Laboratory data

BaAl2(PO4)2(OH)2 (P-1, jagowerite) by measurement -> density 4.01 g/cm³
U5O13 (orthorhombic) by measurement -> density 8.38 g/cm³
NH3 (solid, 77 K) by measurement -> density 0.85 g/cm³
CdSiO3 by measurement -> density 4.93 g/cm³
Mn2SiO4 by measurement -> density 4.05 g/cm³
KMg2Al2Ti(PO4)4(OH)3(H2O)15 (mantienneite, orthorhombic) by measurement -> density 2.31 g/cm³
NbP (α) by measurement -> density 6.4 g/cm³
Mg5(CO3)4(OH)2(H2O)4 (P21/c, hydromagnesite) by measurement -> density 2.25 g/cm³
ZnS (hexagonal) by measurement -> density 4.09 g/cm³
LiOH(H2O) by measurement -> density 1.5 g/cm³
InP by measurement -> density 4.74 g/cm³
NbSi2 (P6222, C40, X-ray density) by measurement -> density 5.72 g/cm³
Cd(NH2)2 (amorphous) by measurement -> density 3.05 g/cm³
Ni (Fm-3m, fcc, X-ray density, 298 K) by measurement -> density 8.9117 g/cm³
Na3SbS4(H2O)9 by measurement -> density 1.8 g/cm³
MoBe22 by measurement -> density 2.485 g/cm³
B10H14 (P2/c, monoclinic) by measurement -> density 0.94 g/cm³
PtP2 (cubic) by measurement -> density 9.25 g/cm³
H2O (amorphous, high-density amorphous ice, after pressure release, made by compressing ice Ih at 77 K) by measurement -> density 1.17 g/cm³
W0.6N (P63, δ_H^IV, calculated from lattice constants, approximate composition) by measurement -> density 10.63 g/cm³
Mg2V2O7 (triclinic, observed density) by measurement -> density 3.1 g/cm³
PbTe (Fm-3m, NaCl-type) by measurement -> density 8.219 g/cm³
Ce0.66Er2.34Ge1.28S7 (hexagonal) by measurement -> density 5.507 g/cm³
Al2O3 (R-3c, ceramic, α, implant grade, >99.7% purity, 3.6 um grains) by measurement -> density 3.98 g/cm³
GaTe (738 K) by measurement -> density 5.372 g/cm³
GaS by measurement -> density 3.8 g/cm³
MgCO3(H2O)5 (lansfordite) by measurement -> density 1.73 g/cm³
MgCO3 by measurement -> density 2.95 g/cm³
Mo3Si (Pm-3n, A15) by measurement -> density 8.9 g/cm³
Mg by measurement -> density 1.741 g/cm³
CaCO3 (R-3c, calcite, approximate specific gravity) by measurement -> density 2.7 g/cm³
W2B (γ, tetragonal) by measurement -> density 17.14 g/cm³